Measured properties

composition, source, Pockels coefficient [pm/V]
"KNbO3 (at 632.8 nm, r42, clamped, 298 K)", experimental, 360
"Pb(Zn0.3333Nb0.6667)0.88Ti0.12O3 (tetragonal 4mm, r51)", experimental, 462